formula	Schottky barrier for holes (lab-measured) [eV]
GaAs (with Au)	0.5
Hg0.78Cd0.22Te (p-type, with Al)	0.104
CuInSe2 (I-42d, chalcopyrite, effective barrier height, with Au)	0.6
C ((100) face, diamond, p-type, clean surface, 2 A Zr, with Zr)	0.7
SiC (P63mc, 6H, p-type, with Al)	1.45
GaN (ion sputtered and annealed surface, with Au)	1.21
GaAs (typical value, clean interface, zero field, with Ag, 300 K)	0.63
InP (in air, with Pt)	0.72
GaAs (p-type, with Cu)	0.45
Si (p-type, optical barrier height, with CoSi2)	0.44
GaAs (p-type, no Ga interlayer, with Sb)	0.66
GaN (ion sputtered and annealed surface, with Pt)	0.92
InAs (p-type, 77 K)	0.47
GaAs (p-type, with Cr)	0.56
SiC (P63mc, 1.2e+16 carriers per cm³, 4H, p-type, with Ti, 300 K)	2.07
Si ((111) face, p-type, cleaved surface, with Ag)	0.37
BaHf0.5Ti0.5O3 (film, with TiN)	3.3
GaAs ((100) face, thin native oxide at interface, with Pd)	0.48
ZrO2 ((001) face, cubic, yttria-stabilised, about 0.5 monolayer Al at interface, with Ni)	3.76
Al0.48In0.52As (film, p-type, MBE epilayer on InP, with Al)	0.905
Si ((100) face, p-type Si, Sb thickness in monolayer regime, with Sb)	0.19
Si ((100) face, p-type Si, silicide is ErSi2-x, approximate, with ErSi2)	0.78
Si (p-type, amorphous alloy contact, annealed, with Mo58Ni42)	0.42
SiC (p-type, CVD W, with W)	1.89
Si ((001) face, epitaxial hexagonal silicide, laterally homogeneous, with GdSi2)	0.52
Ge (p-type, with Au)	0.07
PbTe (p-type, with Pb)	0.272
Si (p-type, with Pd2Si)	0.378
Si ((111) face, p-type, epitaxial type B NiSi2, with NiSi2)	0.34
C (Fd-3m, (111) face, diamond, p-type, not corrected for image-force lowering, with Au)	2
SiC (p-type, CVD WC, with WC)	1.81
Si (p-type, polycrystalline contact, with Sb)	0.73